La0.79Ca0.21MnO3 (ceramic) by measurement -> magnetic order ferromagnetic
Fe2O3 (hematene (2D α-Fe2O3), exfoliated 2D layer, not bulk) by measurement -> magnetic order ferromagnetic
CuO (monoclinic) by measurement -> magnetic order antiferromagnetic
CuMg0.5Mn1.5O4 (spinel) by measurement -> magnetic order ferromagnetic
La0.5Nd0.15Ca0.35MnO3 (Pnma, polycrystal, orthorhombic perovskite) by measurement -> magnetic order ferromagnetic
SmCoAsO (P4/nmm, polycrystal) by measurement -> magnetic order antiferromagnetic
Fe68Al17Si15 (Im-3m, powder, bcc, disordered, mechanically alloyed, with some paramagnetic sites, 298 K) by measurement -> magnetic order ferromagnetic
Yb2Cu2O5 (Pna21, polycrystal, Ho2Cu2O5 type, Cu moments; rare-earth ordering more complex) by measurement -> magnetic order antiferromagnetic